Reported measurements

compound & method & transition pressure [GPa] \\
\hline
AgNO3 (I-II phase boundary, 273.2 K) & experiment & 0.96 \\
MnWO4 (P2/c, wolframite, to triclinic distorted wolframite; onset on compression, neon medium) & experiment & 26 \\